compound & method & unit cell \\
\hline
Sc3In (P63/mmc, Ni3Sn type) & experiment & a = 6.421 Å \\